In the laboratory, NiFe2O4 (at 589 nm) shows a refractive index of 2.69. According to lab measurements, CdGeAs2 (I-42d, at 10000 nm, chalcopyrite, along c) has a refractive index of 3.5942. In the laboratory, Al6Si2O13 (at 589 nm, mullite, middle principal value) shows a refractive index of 1.641. In the laboratory, CaMg(CO3)2 (at 589 nm, dolomite, in the basal plane) shows a refractive index of 1.682. According to lab measurements, Er2Ge2O7 (β) has a refractive index of 1.938. According to lab measurements, NaAlSi3O8 (at 589 nm, albite, middle principal value) has a refractive index of 1.5321. In the laboratory, NaFe3(SO4)2(OH)6 (at 589 nm, natrojarosite, along c) shows a refractive index of 1.75. In the laboratory, CdS (at 5300 nm, hexagonal, in the basal plane) shows a refractive index of 2.244. According to lab measurements, SiC (F-43m, zincblende) has a refractive index of 2.6. In the laboratory, PbSO4 (at 589 nm, anglesite) shows a refractive index of 1.87. In the laboratory, NaNO3 (R-3c, at 589 nm, soda-niter, along c) shows a refractive index of 1.337. In the laboratory, Mg3(BO3)2 (Pnnm, at 589 nm, kotoite, orthorhombic, least principal value) shows a refractive index of 1.6527. According to lab measurements, K6Al4Si8O25(H2O) (P21, at 589 nm, lithosite, greatest principal value) has a refractive index of 1.527. In the laboratory, SiO2 (amorphous, film, thermal oxide grown at 1100 C) shows a refractive index of 1.462. According to lab measurements, CaMgB6O11(H2O)11 (at 589 nm, inderborite) has a refractive index of 1.512. According to lab measurements, Fe2(SO4)3(H2O)9 (at 589 nm, coquimbite, in the basal plane) has a refractive index of 1.536.